Experimental results

Task: give the experimental result for As (under own vapour pressure, above 1 atm).
Answer: melting point 814 °C

Task: give the experimental result for Co0.49Al0.51 (Pm-3m, B2).
Answer: melting point 1630 °C

Task: give the experimental result for K5.4Cu1.3Ta10O29 (approximate).
Answer: melting point 1250 °C

Q: What melting point has been measured for Hg2PbS2I2 (tetragonal, congruent)?
A: 395 °C.

Task: give the experimental result for Pb2GeS4.
Answer: melting point 621 °C

Q: What melting point has been measured for Y2Fe17 (congruent)?
A: 1400 °C.

Task: give the experimental result for Ta (approximate value).
Answer: melting point 3000 °C

Task: give the experimental result for PbO (massicot (orthorhombic)).
Answer: melting point 897 °C

Q: What melting point has been measured for Mn(ReO4)2?
A: 861 °C.

Q: What melting point has been measured for Na5Lu9F32 (cubic, congruent)?
A: 930 °C.

Task: give the experimental result for ScSi (possibly incongruent).
Answer: melting point 1785 °C

Task: give the experimental result for LiI (Fm-3m, NaCl structure).
Answer: melting point 469 °C

Q: What melting point has been measured for Fe (zone refined, 20 ppm C)?
A: 1527 °C.

Q: What melting point has been measured for FeGe2 (incongruent, peritectic)?
A: 840 °C.

Task: give the experimental result for Mo3Si (β-W type, incongruent, peritectic).
Answer: melting point 2025 °C

Task: give the experimental result for Dy3Al (congruent).
Answer: melting point 975 °C